Experiments find that PrOCl (Cl 2p main peak, before sputtering, C 1s at 284.6 eV, for Cl) has a core-level binding energy of 198.8 eV.
Experiments find that Pm (3d3/2, for Pm) has a core-level binding energy of 1052 eV.
Experiment gives MnMoO4 (powder, 2p3/2, after use as methane oxidation catalyst, for Mn) a core-level binding energy of 641.1 eV.
Experiments find that Au (4f7/2, bulk metal, for Au) has a core-level binding energy of 84 eV.